Measured properties

compound & method & static permittivity \\
\hline
MgAl2O4 (ceramic, spinel, at microwave frequency) & experiment & 7.9 \\
Mg5Nb4O15 (ceramic, at microwave frequency) & experiment & 11 \\
Ta2O5 (film, at 100 kHz, crystalline, annealed at 700 C) & experiment & 50.4 \\
BaBi0.15Co1.2Ti1.2Fe9.45O19 (ceramic, M-type hexaferrite, real part at 10 MHz, sintered at 900 C) & experiment & 12.01 \\
KH2PO4 (low frequency, unclamped, in the basal plane) & experiment & 42 \\
Al6Si2O13 (ceramic, mullite, high-purity sintered body, 3.12 g/cm3) & experiment & 7.2 \\
TiO2 (ceramic, 298 K) & experiment & 130 \\
CdSe (hexagonal, 298 K) & experiment & 10.6 \\